According to lab measurements, Ba2Zn2Fe12O22 (hexagonal ferrite) has a Curie temperature of 130 °C. In the laboratory, BaFe12O19 (ceramic, approximate) shows a Curie temperature of 450 °C. According to lab measurements, Mg0.9Mn0.1Fe2O4 has a Curie temperature of 290 °C. According to lab measurements, Fe0.9625Sn0.0375 (bcc) has a Curie temperature of 769.4 °C. In the laboratory, Fe0.562Ni0.438 shows a Curie temperature of 480 °C. In the laboratory, Ni0.8Zn0.2Fe2O4 (ceramic) shows a Curie temperature of 400 °C. According to lab measurements, Ni3Mn (Pm-3m, Cu3Au type, ordered, annealed, approximate) has a Curie temperature of 450 °C. In the laboratory, Fe0.975Si0.025 shows a Curie temperature of 760 °C. According to lab measurements, Fe79B16Si5 (amorphous) has a Curie temperature of 405 °C. In the laboratory, Fe3P (kink, as phase in Fe-P alloy) shows a Curie temperature of 430 °C. In the laboratory, Mg0.6Zn0.25Mn0.45Fe1.7O4 (ceramic) shows a Curie temperature of 190 °C. In the laboratory, Pd0.905Co0.095 shows a Curie temperature of 30 °C. According to lab measurements, Co has a Curie temperature of 1142 °C. In the laboratory, YCo5 (P6/mmm, CaCu5 type) shows a Curie temperature of 648 °C. According to lab measurements, Fe2O3 (hematite (α), approximate; weak parasitic ferromagnetism of spin-canted antiferromagnet) has a Curie temperature of 675 °C. In the laboratory, Ni3Fe shows a Curie temperature of 611 °C.